Laboratory data

## ZnO (P63mc, wurtzite, A exciton, low temperature)
Experimental results
exciton binding energy: 0.059 eV

## CdSe (P63mc, wurtzite, A exciton, low temperature)
Experimental results
exciton binding energy: 0.0157 eV

## CdS (hexagonal)
Experimental results
exciton binding energy: 0.0274 eV

## CdS (P63mc, wurtzite, A exciton)
Experimental results
exciton binding energy: 0.0294 eV

## RbF (n=1 Frenkel exciton)
Experimental results
exciton binding energy: 0.8 eV

## CdS (P63mc, wurtzite, A exciton, low temperature)
Experimental results
exciton binding energy: 0.0294 eV

## NaCl (Frenkel exciton, gap minus absorption peak, 300 K)
Experimental results
exciton binding energy: 0.9 eV

## WSe2
Experimental results
exciton binding energy: 0.05 eV

## KBr
Experimental results
exciton binding energy: 0.7 eV

## ZnO (P63mc, wurtzite, B exciton, from n=2 state, hydrogenic)
Experimental results
exciton binding energy: 0.057 eV

## BN (film, hexagonal, approximate, 298 K)
Experimental results
exciton binding energy: 0.73 eV

## CuCl (F-43m, zincblende, n = 1 Z3 exciton)
Experimental results
exciton binding energy: 0.21 eV

## MoSe2 (monolayer)
Experimental results
exciton binding energy: 0.55 eV

## Si3N4 (Fd-3m, γ, spinel, approximate)
Experimental results
exciton binding energy: 0.65 eV

## CdTe (F-43m, zinc blende, A exciton)
Experimental results
exciton binding energy: 0.01 eV

## ZnS (P63mc, wurtzite, A exciton)
Experimental results
exciton binding energy: 0.0401 eV